Laboratory data

- Na5P3O10(H2O)6 (298.15 K): standard entropy (measured) 611.3 J/(mol K)
- Co(OH)2 (298 K): standard entropy (measured) 93 J/(mol K)